Reported measurements

- Ag2CO3 (298 K): formation enthalpy (measured) -120.9 kcal/mol
- Sr(H2PO4)2(H2O) (298 K): formation enthalpy (measured) -819.4 kcal/mol
- RbTiCl3: formation enthalpy (measured) -246.6 kcal/mol
- NiS (298 K): formation enthalpy (measured) -21.7 kcal/mol
- NaF (Fm-3m, NaCl type, 298 K): formation enthalpy (measured) -137.5 kcal/mol
- PuF3 (298 K): formation enthalpy (measured) -371 kcal/mol
- Ce2S3 (298 K): formation enthalpy (measured) -298.7 kcal/mol
- Na2O2 (298 K): formation enthalpy (measured) -123 kcal/mol
- TaBr5 (298 K): formation enthalpy (measured) -143 kcal/mol
- (NH4)2SO4 (298 K): formation enthalpy (measured) -283 kcal/mol
- UAl3.970 (powder, 298 K): formation enthalpy (measured) -31.1 kcal/mol
- V2O3 (298 K): formation enthalpy (measured) -299.4 kcal/mol